Reported measurements

YC2 (293 K) by measurement -> resistivity 88.7 μΩ cm